Reported measurements

In the laboratory, Ca2Fe0.035Al0.035Si0.93O3.965 (β-Ca2SiO4 type) shows a unit cell of a = 5.5 Å, b = 6.75 Å, c = 9.32 Å.

In the laboratory, BaB6 (Pm-3m, simple cubic CsCl structure) shows a unit cell of a = 4.27 Å.

According to lab measurements, Nd3Ru4Al12 (P63/mmc, Gd3Ru4Al12 type) has a unit cell of a = 8.85 Å, c = 9.61 Å.

In the laboratory, DyPdGa2 (MgCuAl2 type) shows a unit cell of a = 4.4 Å, b = 10.1 Å, c = 6.6 Å.

In the laboratory, KAlGe3O8 (high sanidine, 298 K) shows a unit cell of a = 8.82 Å, b = 13.56 Å, c = 7.45 Å.

According to lab measurements, Y5Os4Ge10 (P4/mbm, Sc5Co4Si10 type) has a unit cell of a = 13.01 Å, c = 4.29 Å.

In the laboratory, NbGe0.15 (Nb-rich limit of Nb3Ge phase at 1600 C) shows a unit cell of a = 5.18 Å.

In the laboratory, Y(Y0.025Mn0.661Fe0.314)12 (I4/mmm, ThMn12 type) shows a unit cell of a = 8.55 Å, c = 4.77 Å.

In the laboratory, PuC2 (tetragonal) shows a unit cell of a = 3.63 Å, c = 6.09 Å.

According to lab measurements, RbCuZnS2 (tetragonal) has a unit cell of a = 3.96 Å.

In the laboratory, Na2B4O7(H2O)10 (borax) shows a unit cell of a = 11.88 Å, b = 10.66 Å, c = 12.22 Å.

In the laboratory, FeOCl (FeOCl type, 78 K) shows a unit cell of a = 3.77 Å, b = 7.87 Å, c = 3.3 Å.

In the laboratory, Ru (hexagonal) shows a unit cell of a = 2.71 Å, c = 4.28 Å.

According to lab measurements, Yb2WO6 has a unit cell of a = 11.23 Å, b = 5.28 Å, c = 7.51 Å.

In the laboratory, YRh3 (P63/mmc, CeNi3 type) shows a unit cell of c = 17.38 Å.

In the laboratory, CuCrO2 (R-3m, F5_1) shows a unit cell of a = 2.98 Å, c = 17.1 Å.

According to lab measurements, ICl2SbCl6 (tetragonal) has a unit cell of a = 6.98 Å, c = 24.2 Å.

In the laboratory, EuPO4 (monoclinic) shows a unit cell of a = 6.64 Å, c = 6.32 Å.

According to lab measurements, Au4Al (beta-Mn type (A13)) has a unit cell of a = 6.9 Å.

According to lab measurements, Sm6CdGe2S14 (rhombohedral) has a unit cell of c = 5.73 Å.

In the laboratory, Ag3Cr(CN)6 (trigonal) shows a unit cell of a = 7.12 Å, c = 7.48 Å.

In the laboratory, RbIn(OH)PO4 (tetragonal) shows a unit cell of a = 9.4 Å, c = 11.18 Å.

In the laboratory, SrAl3(SO4)(PO4)(OH)6 (R-3m) shows a unit cell of a = 6.96 Å.

According to lab measurements, ZnTm2S4 (olivine type, along a) has a unit cell of a = 13.31 Å.